| formula | static permittivity, experimental |
|---|---|
| (K0.5Na0.5)0.97Li0.03(Nb0.9Ta0.1)O3 (ceramic, clamped, along poling axis, along c) | 890 |
| Pb(Zn0.3333Nb0.6667)O3 (rhombohedral perovskite, constant stress, poled along measurement direction, along [111]) | 900 |
| CdS | 8.64 |
| Ba2Nd4Ti6Ta4O30 (ceramic, tungsten bronze, at 1 MHz, sintered ceramic, 298 K) | 140 |
| BaNd0.5Nb0.5O3 (ceramic, microwave frequency) | 44 |
| SiO2 (quartz, in the basal plane) | 4.514 |
| BaTiO3 (representative value) | 1200 |
| Bi0.49Gd0.01Na0.5TiO3 (ceramic, rhombohedral, at 100 kHz, 298 K) | 1120 |